Experimental results

In the laboratory, Si shows a heat capacity of 20.5 J/(mol K). According to lab measurements, CdS (298 K) has a heat capacity of 48.7 J/(mol K). According to lab measurements, Pr (hexagonal, 273 K) has a heat capacity of 27 J/(mol K). According to lab measurements, Mn (listed as c_v, 293 K) has a heat capacity of 26.7 J/(mol K). According to lab measurements, In (mean over the range, 273 to 373 K) has a heat capacity of 27.4 J/(mol K). According to lab measurements, SiC (F-43m, β (3C), 293 K) has a heat capacity of 28.6 J/(mol K). According to lab measurements, Hf (298 K) has a heat capacity of 25.7 J/(mol K). According to lab measurements, As (rhombohedral) has a heat capacity of 25.7 J/(mol K). According to lab measurements, Cd3As2 (300 K) has a heat capacity of 125.5 J/(mol K). According to lab measurements, ThS (corrected to stoichiometric ThS, 298 K) has a heat capacity of 47.72 J/(mol K). In the laboratory, WCl4 (298 K) shows a heat capacity of 129.7 J/(mol K). In the laboratory, Th (Fm-3m, α (fcc), 293 K) shows a heat capacity of 27.2 J/(mol K). According to lab measurements, NaCl (mean over range, 273 to 373 K) has a heat capacity of 53.8 J/(mol K). In the laboratory, CaF2 (polycrystal, Irtran 3) shows a heat capacity of 66.6 J/(mol K). In the laboratory, Rh shows a heat capacity of 25.46 J/(mol K). In the laboratory, K2CO3 shows a heat capacity of 114 J/(mol K). According to lab measurements, Yb (Fm-3m, fcc, 293 K) has a heat capacity of 25.3 J/(mol K). According to lab measurements, GaAs (F-43m, zinc blende, 300 K) has a heat capacity of 46.9 J/(mol K). According to lab measurements, C (graphite, pyrolytic graphite, 303 K) has a heat capacity of 8.53 J/(mol K). According to lab measurements, Pb (273 K) has a heat capacity of 25.7 J/(mol K). According to lab measurements, Ag2O (cubic, 298.15 K) has a heat capacity of 65.9 J/(mol K). In the laboratory, PtS2 (301.95 K) shows a heat capacity of 66.15 J/(mol K). According to lab measurements, P (complex cubic, 293 K) has a heat capacity of 23 J/(mol K). In the laboratory, Fe3C (Pnma, cementite, 298 K) shows a heat capacity of 111.03 J/(mol K).